Experimental results

- Sn (for In, along c, 454 to 494 K): activation energy of diffusion (measured) 25.6 kcal/mol
- Be (chemical diffusion, 0-0.2 at% Fe, for Fe, 1073 to 1373 K): activation energy of diffusion (measured) 54 kcal/mol
- Au (self-diffusion, average of experimental values, for Au): activation energy of diffusion (measured) 42 kcal/mol
- Ag0.7Zn0.3 (for Zn): activation energy of diffusion (measured) 35.21 kcal/mol
- Fe (Fm-3m, γ (fcc), <20 wt% Ni, for Ni, 1323 to 1723 K): activation energy of diffusion (measured) 67.5 kcal/mol
- Nb0.3Ti0.7 (polycrystal, for U, 1173 to 1673 K): activation energy of diffusion (measured) 56.3 kcal/mol
- Fe0.903Cr0.097 (for Fe, 1050 to 1098 K): activation energy of diffusion (measured) 52.4 kcal/mol
- Ge (for Ge): activation energy of diffusion (measured) 67.6 kcal/mol
- AuCd (β, approximate value, 50 at.% Cd, for Cd): activation energy of diffusion (measured) 28 kcal/mol
- Ag0.864Cd0.136 (for Cd, 795 to 1140 K): activation energy of diffusion (measured) 38.61 kcal/mol
- C (graphite, natural crystals, for C, 2458 to 2620 K): activation energy of diffusion (measured) 163 kcal/mol
- Zn (for Zn, along c, 513 to 673 K): activation energy of diffusion (measured) 21.8 kcal/mol
- PbS (Ag-doped, p-type, for Cu, 473 to 773 K): activation energy of diffusion (measured) 7.1 kcal/mol
- ZnSb (for Sn, 588 to 673 K): activation energy of diffusion (measured) 8.24 kcal/mol
- Ge (for B): activation energy of diffusion (measured) 105.8 kcal/mol
- Fe (Fm-3m, polycrystal, γ, for Cr, 1223 to 1673 K): activation energy of diffusion (measured) 69.7 kcal/mol